Experimental results

composition	unit cell (lab-measured)
K2Hg(SCN)4 (monoclinic)	a = 11.06 Å, b = 9.24 Å, c = 13.21 Å
MnTiO3 (E2_2 type (ilmenite))	a = 5.14 Å, c = 14.36 Å
Na2S4 (I-42d, tetragonal)	a = 9.596 Å, c = 11.788 Å
Fe3(PO4)2(OH)2 (P43212, lipscombite, synthetic)	a = 7.31 Å, c = 13.212 Å
Tl2Ba2CaCu2O8 (polycrystal, Tl-2212, in multiphase sample, Tl-rich start, annealed 875 C and 800 C in air)	a = 3.871 Å, c = 29.42 Å
La2CoMnO6 (powder, orthorhombic perovskite, 298 K)	a = 5.481 Å, b = 7.766 Å, c = 5.522 Å
SrCO3 (strontianite (aragonite type))	c = 6.02 Å
MoS2 (3R)	a = 3.16 Å, c = 18.33 Å
CeB6 (cubic hexaboride)	a = 4.141 Å
In2S3 (cubic, cell with 4/3 formula units)	a = 5.37 Å
U2PTe2O (pseudo-tetragonal cell, monoclinic distortion, 120 K)	a = 4.037 Å, c = 32.068 Å
CaMoO4 (I41/a, scheelite type)	a = 5.223 Å, c = 11.43 Å
Nb4Ni4Si7 (I4/mmm, Co4Zr4Ge7 type)	a = 12.571 Å, c = 4.988 Å
TaN0.96 (Fm-3m, polycrystal, B1, shock synthesized, approximate stoichiometry)	a = 4.33 Å
InVO4 (orthorhombic)	a = 5.752 Å, b = 8.521 Å, c = 6.584 Å
S6N4(S2O2F)2	a = 12.108 Å, b = 10.35 Å, c = 12.045 Å
LaHg2 (P-3m1, CeCd2 type, trigonal)	a = 4.96 Å, c = 3.65 Å
CoSeO3(H2O)2 (monoclinic, P21/n setting)	a = 6.51 Å, b = 8.82 Å, c = 7.64 Å
Fe3C (cementite)	a = 4.516 Å, b = 5.077 Å, c = 6.727 Å
HI (face-centred tetragonal, face-centred cell, 4 molecules, 4.2 K)	a = 5.987 Å
Cs4(NpO2)3Cl6(NO3)(H2O)	a = 19.6 Å, b = 13.26 Å, c = 8.54 Å
Mn0.89Cu0.11CoGe (P63/mmc, polycrystal, hexagonal Ni2In type, melt-spun ribbon, as-quenched, 298 K)	a = 4.097 Å, c = 5.283 Å
BaGa2GeS6 (trigonal)	a = 9.597 Å
YS (Fm-3m, NaCl structure)	a = 5.5 Å